[experimental] BaThO3 (cubic): unit cell = a = 4.489 Å
[experimental] K2MgCa2(SO4)4(H2O)2 (polyhalite): unit cell = a = 6.952 Å, b = 8.886 Å, c = 6.954 Å
[experimental] AuCd (Pm-3m, CsCl type (B2)): unit cell = a = 3.327 Å
[experimental] SmAlO3 (perovskite, cubic or pseudocubic perovskite cell): unit cell = a = 3.734 Å
[experimental] GaN: unit cell = a = 3.2 Å
[experimental] Al2O3 (η): unit cell = a = 7.914 Å
[experimental] Ti2PbC (P63/mmc, M2AX (211 MAX phase)): unit cell = a = 3.2 Å, c = 13.81 Å
[experimental] SrC2 (C11 type): unit cell = a = 4.12 Å, c = 6.69 Å
[experimental] Ca2Co2O5 (brownmillerite): unit cell = a = 5.304 Å, b = 14.752 Å, c = 10.988 Å
[experimental] Bi4Ti3O12 (Aurivillius, B1a1): unit cell = c = 32.817 Å
[experimental] Y2Ni7 (R-3m, powder, Gd2Co7 type): unit cell = a = 4.949 Å, c = 36.23 Å
[experimental] Y2Cu9Al8 (R-3m, Th2Zn17 type): unit cell = a = 8.79 Å, c = 12.84 Å